Task: give the experimental result for Si (intrinsic, for Sb).
Answer: activation energy of diffusion 4.1 eV

Task: give the experimental result for Pb (for Pb).
Answer: activation energy of diffusion 1.1 eV

Task: give the experimental result for NaCl (extrinsic range, for Cl, 623 to 773 K).
Answer: activation energy of diffusion 1.7 eV

Task: give the experimental result for Si (neutral-vacancy term, intrinsic, for In).
Answer: activation energy of diffusion 3.5 eV

Task: give the experimental result for GaSb (for Cu, 743 to 923 K).
Answer: activation energy of diffusion 0.9 eV

Task: give the experimental result for ZrC0.96 (for C, 1853 to 2273 K).
Answer: activation energy of diffusion 4.9 eV

Q: What activation energy of diffusion has been measured for CePO4 (monazite, for Pb)?
A: 6.1 eV.

Task: give the experimental result for Cu0.69Zn0.31 (for Cu, 873 to 1173 K).
Answer: activation energy of diffusion 1.8 eV